Values from experiment

composition	unit cell (lab-measured)
Rh2P (Fm-3m, powder, C1)	a = 5.498 Å
Fe7S8 (pyrrhotite, monoclinic, smaller monoclinic cell, C2/c)	a = 11.9 Å, b = 6.865 Å, c = 12.82 Å
Cu0.5Fe1.5SnS4	a = 10.33 Å
KFeSe2	a = 7.342 Å, b = 11.746 Å, c = 5.629 Å
GaN (300 K)	a = 3.19 Å
ZrRhGe (TiNiSi type)	a = 6.592 Å, b = 3.991 Å, c = 7.562 Å
Pb3O4 (P42/mbc, minium)	a = 8.82 Å, c = 6.59 Å
Fe3Th7 (hexagonal)	a = 9.85 Å
Mg10Si3O14(OH)4 (superhydrous phase B, 473 K)	a = 5.116 Å, b = 14.027 Å, c = 8.74 Å
Mn(OH)2 (P-3m1, CdI2 type (C6))	a = 3.33 Å
Ti3Hg (Pm-3n, γ, Cr3Si type)	a = 5.189 Å
TiO2 (brookite)	a = 9.17 Å, b = 5.46 Å, c = 5.14 Å